Experimental results

[experimental] Mn0.2Zn0.8Fe2O4 (B site, fitted pattern 4 (very broad), in 50 kOe applied field, for Fe, 30 K): hyperfine field = 331 kOe
[experimental] Fe2.25Mn0.75Si (B site, for Fe, 77 K): hyperfine field = 275 kOe
[experimental] Fe (dilute substitutional I-129 impurity in Fe, implanted Te-129m source, for I): hyperfine field = 1130 kOe
[experimental] Fe0.918C0.082 (martensite, Fe with third-nearest-neighbour C, unaged martensite, for Fe): hyperfine field = 364 kOe
[experimental] DyFeO3 (distorted perovskite, extrapolated to 0 K, for Fe, 0 K): hyperfine field = 548 kOe
[experimental] Co0.3Fe0.7Si (approximate, for Fe, 0.037 K): hyperfine field = 20 kOe
[experimental] Fe7S8 (monoclinic pyrrhotite, six-peak spectrum 3, for Fe, 77 K): hyperfine field = 267 kOe
[experimental] Fe4N (γ', corner Fe site, for Fe, 298 K): hyperfine field = 340.6 kOe
[experimental] Fe3(PO4)2(OH)3(H2O)5 (ferristrunzite, Fe3+ at Fe(1) or Fe(2) site, component S1, most probable field, for Fe, 4.2 K): hyperfine field = 487 kOe
[experimental] Fe4N (corner A site, for Fe, 298 K): hyperfine field = 345 kOe
[experimental] FeS (powder, troilite, natural meteoritic troilite, for Fe, 295 K): hyperfine field = 309 kOe
[experimental] Co (Fm-3m, fcc, dilute Fe solute in Co host, for Fe, 0 K): hyperfine field = 330 kOe
[experimental] Ni0.4Fe2.6O4 (Fd-3m, polycrystal, spinel, B (octahedral) site, for Fe, 298 K): hyperfine field = 470 kOe
[experimental] CuCr2Te4 (Fd-3m, spinel, for Te, 77 K): hyperfine field = 181 kOe
[experimental] GdCo2Si2 (for Gd, 4.1 K): hyperfine field = 289 kOe
[experimental] FeO(OH) (δ, first of two fields, for Fe, 80 K): hyperfine field = 525 kOe
[experimental] EuO (for Eu, 4 K): hyperfine field = 300 kOe
[experimental] Fe3O4 (Fd-3m, spinel, A-site Fe3+, surface layers of bulk sample, for Fe): hyperfine field = 489.2 kOe
[experimental] Fe (dilute implanted impurity with one nearest-neighbour vacancy (131I source), for Xe): hyperfine field = 1130 kOe
[experimental] Fe2O3 (R-3c, corundum, for Fe, 82 K): hyperfine field = 540 kOe
[experimental] Ni (61Ni nucleus, for Ni, 298 K): hyperfine field = 75 kOe
[experimental] Zn0.256Mn0.679Fe2.066O4 (Fd-3m, ceramic, spinel, octahedral B site, sextet B4; minor oxide additives, for Fe, 298 K): hyperfine field = 315.9 kOe
[experimental] FeS (troilite, for Fe, 298 K): hyperfine field = 313 kOe
[experimental] Fe3Si (cube-corner (A) site, 4 Fe and 4 Si neighbours, for Fe): hyperfine field = 200 kOe